Values from experiment

composition, source, band gap [eV]
"InSb (cubic, direct, 4.2 K)", experimental, 0.23
Ir3Si5, experimental, 1.2
Cs2TiI6, experimental, 1.02
"Re6S8Br2 (probable indirect transition, photocurrent action spectrum)", experimental, 1.7
"AlSb (F-43m, zincblende, indirect, 27 K)", experimental, 1.69
"GaP (extrapolated to 0 K, 0 K)", experimental, 2.34
"RbPb2Cl5 (P21/c, monoclinic)", experimental, 4.83
"ZnO (P63mc, wurtzite, direct, 298 K)", experimental, 3.38
"MoTe2 (2H, bulk, indirect)", experimental, 1.0
Sb2S3 (orthorhombic), experimental, 1.9
PbSe (195 K), experimental, 0.22
CdSiP2, experimental, 2.25
"Bi0.82Sb0.18 (thermal gap, low temperature, resistance vs temperature)", experimental, 0.01
"Al2O3 (film, approximate, surface gap of 3.6 monolayer ultrathin film on Re(0001), scanning tunneling spectroscopy)", experimental, 6.0
CdTe, experimental, 1.4
"RbI (film, direct, Γ8- to Γ6+ interband transition, UV optical absorption, 10 K)", experimental, 6.3
"GaN (film, direct, grown on AlN-buffered sapphire)", experimental, 3.39
"InAs (direct, approximate, extrapolated to 0 K, optical absorption edge, 0 K)", experimental, 0.42
"Tl9BiSe6 (polycrystal, thermal gap from fit to hole concentration, 160-340 K, Hall carrier concentration)", experimental, 0.45
"YbB66 (Fm-3c, YB66 type, from temperature dependence of conductivity, electrical conductivity)", experimental, 1.27
"P (black phosphorus (phosphorene), transport gap, bulk-thickness flake, approximate, transistor transfer characteristics)", experimental, 0.3
"GaAs0.6Sb0.4 (E0 transition; flash-evaporated films and bulk samples, optical measurement, 298 K)", experimental, 0.95
"NaCl (Fm-3m, NaCl structure, approximate value)", experimental, 8.5
"Hg5In2Te8 (thermal gap, transport)", experimental, 0.71